| formula | unit cell, measured |
|---|---|
| ZrO2 (P42/nmc, powder, tetragonal, in oxidized Zr(Cr0.4Fe0.6)2 powder, 298 K) | a = 3.601 Å, c = 5.174 Å |
| CrY2S4 (orthorhombic, cell with halved c) | b = 12.52 Å |